Laboratory data

formula & method & heat capacity [cal/(mol K)] \\
\hline
TlCl (298 K) & experiment & 12.17 \\
MgCr2O4 (298 K) & experiment & 30.32 \\
Cu (298 K) & experiment & 5.7 \\
Sc (α, 298 K) & experiment & 6.1 \\
Ni (Mond nickel, 99.51% Ni, 300 K) & experiment & 6.25 \\
MnCl2 (298.15 K) & experiment & 17.43 \\
SrAl2O4 (SOL-A, 298 K) & experiment & 28.449 \\
CaI2 (298.15 K) & experiment & 18.4 \\
As (α, gray, metallic, 298 K) & experiment & 5.89 \\
CsF (298 K) & experiment & 12.1 \\
As (grey metal, 298 K) & experiment & 5.97 \\
BaSi2O5 (298 K) & experiment & 32.05 \\